TlCoF3 (Pm-3m, cubic perovskite) by measurement -> unit cell a = 4.138 Å
Te(OH)6((NH4)3P3O9)2 (R-3) by measurement -> unit cell a = 11.16 Å, c = 17.86 Å
Nd4Si9Al5O30N (W-phase, approximate composition from EDAX) by measurement -> unit cell a = 12.27 Å, b = 5.14 Å, c = 10.88 Å
CsC8 by measurement -> unit cell a = 4.95 Å
Sr8Ag5Si9 (distorted AlB2 type) by measurement -> unit cell a = 8.48 Å, b = 14.69 Å, c = 18.4 Å
GaN (P63mc, film, wurtzite, strain-free thick layer) by measurement -> unit cell a = 3.189 Å, c = 5.185 Å
CsCl0.7Br0.3 (Fm-3m, Fm3m (rock-salt), 833 K) by measurement -> unit cell a = 7.1 Å
Cu2ZnGeS4 (orthorhombic) by measurement -> unit cell b = 6.471 Å
Cu2MnSn (Fm-3m, Cu2MnAl type, high-temperature phase) by measurement -> unit cell a = 6.173 Å
KFeSi3O8 (Fe-microcline, triclinic) by measurement -> unit cell a = 8.68 Å, b = 13.1 Å, c = 7.34 Å
Pb2CuF6 (orthorhombic) by measurement -> unit cell a = 5.78 Å, b = 5.65 Å, c = 15.8 Å
NiTe2 (P-3m1, powder, CdI2 type) by measurement -> unit cell c = 5.261 Å
Hg3Te2O (cubic) by measurement -> unit cell a = 6.48 Å
SrZn13 (Fm-3c, NaZn13 type (D2_3)) by measurement -> unit cell a = 12.239 Å
PbTiO3 (tetragonal perovskite) by measurement -> unit cell a = 3.896 Å, c = 4.136 Å
CuDy3.33Pb1.5Se7 (monoclinic) by measurement -> unit cell a = 13.557 Å, b = 4.091 Å, c = 12.574 Å
BaHgSnS4 (β, orthorhombic) by measurement -> unit cell a = 10.845 Å
K2Ca2Cu(SO4)4(H2O)2 (leightonite) by measurement -> unit cell a = 11.67 Å, b = 16.52 Å, c = 7.49 Å
Pd75Se13Tl12 (P4/mmm, powder, AsPd5Tl type) by measurement -> unit cell a = 4.029 Å, c = 7.003 Å
Cr3Ni2 (P42/mnm, tetragonal) by measurement -> unit cell a = 8.82 Å, c = 4.58 Å
Pm2O3 (Ia-3, cubic C-type (bixbyite)) by measurement -> unit cell a = 10.99 Å
Na2CaMg(PO4)2 (brianite) by measurement -> unit cell a = 13.36 Å, b = 5.23 Å, c = 9.13 Å
Sr6In4(In0.32Li0.92)N2.49 (cubic, 173 K) by measurement -> unit cell a = 14.375 Å
Mn6Al4Li2O12(OH)12 (lithiophorite) by measurement -> unit cell a = 5.06 Å, b = 8.7 Å, c = 9.61 Å
NiAl2O4 (Fd-3m, powder, spinel, in two-phase Ni/Al oxide calcined at 1173 K) by measurement -> unit cell a = 8.051 Å
Mo2C (close-packed hexagonal) by measurement -> unit cell a = 3.001 Å
PtGe2 (C18) by measurement -> unit cell a = 6.185 Å, b = 5.767 Å, c = 2.908 Å
PbCu(AsO4)(OH) (duftite-α) by measurement -> unit cell a = 7.788 Å, b = 9.223 Å, c = 6.001 Å
TiO2 (anatase) by measurement -> unit cell a = 3.8 Å, c = 9.5 Å
Fe7Se8 (P31) by measurement -> unit cell a = 7.21 Å, c = 17.6 Å
Ca4Y6Si6O24(OH)2 (apatite, hydrothermally synthesized) by measurement -> unit cell a = 9.4 Å, c = 6.81 Å
Ca(UO2)2(SiO3OH)2(H2O)5 (uranophane) by measurement -> unit cell b = 7.002 Å